Experimental results

| composition | bulk modulus [GPa], experimental |
|---|---|
| KMgF3 (perovskite, adiabatic) | 75 |
| Ag (zero-temperature value, 0 K) | 108.7 |
| NH4ClO4 (solid) | 16.1 |
| Y3Al5O12 | 180 |
| Rb (isothermal) | 2.61 |
| ScH1.99 (298 K) | 109 |
| Ca2Mg5Si8O22(OH)2 (C2/m, tremolite) | 85 |
| Ag3AsS3 (R3c, proustite, adiabatic, 298 K) | 36.8 |
| Cd (hcp) | 47.7 |
| CO2 (I-42d, V (partially collapsed β-cristobalite), EOS fit to data up to 120 GPa) | 114 |
| UO2 (ceramic, sintered sample) | 212.7 |
| Eu3S4 | 92 |
| ZnAl2O4 (Fd-3m, gahnite, adiabatic) | 208.5 |
| Mg2SiO4 (olivine) | 128 |
| Ne (solid, 18 K) | 0.8 |
| CO2 (Pa-3, adiabatic, 150 K) | 6.35 |